| formula | Knoop hardness [kgf/mm²], measured |
|---|---|
| SiO2 (quartz) | 830 |
| BaF2 (cubic, 500 g load) | 82 |
| NaCl (Fm-3m, (100) face, NaCl structure, along [110]) | 15.4 |
| C (diamond) | 8820 |
| MgAl2O4 (Fd-3m, spinel, 1000 g load) | 1140 |
| MgO (Fm-3m, (110) face, rocksalt, along [1-10]) | 810 |
| TiB2 (P6/mmm, AlB2 type, 30 g load) | 3370 |
| Mo2C (ceramic, 100 g load, hot pressed, 95.55% dense, 298 K) | 1540 |
| C (diamond, abrasive grain) | 8800 |
| HoB4 (tetragonal) | 1680 |
| Ca5(PO4)3F (apatite, 100 g load) | 430 |
| BeO (ceramic, typical value) | 1300 |
| AlN (ceramic, hexagonal, shock-consolidated powder, 92-98% dense, centre, 100 g load) | 2050 |
| MgO | 370 |
| ThO2 (ceramic, with 0.5 wt% CaO, density 9.70 g/cm3, 500 g load) | 640 |
| USi | 745 |
| TiB2 (298 K) | 2700 |
| TiO2 (P42/mnm, rutile, 500 g load, 298 K) | 879 |
| Cu (film, electrodeposited, fine-grained, cyanide bath with brightener, periodic reverse current, 200 g load) | 224 |
| TiC ((001) face, along [100], 298 K) | 2020 |
| GaSb | 309 |
| Al2O3 (R-3c, α, load 0.1 kgf) | 2000 |